Reported measurements

compound, source, refractive index
LiNbO3 (at 633 nm), measured, 2.3
"Ca2Mn3O2(PO4)3(H2O)3 (at 589 nm, middle principal value)", measured, 1.8
"CdTe (F-43m, at 23350 nm, zincblende)", measured, 2.6
TiN0.2C0.8 (at 650 nm), measured, 2.5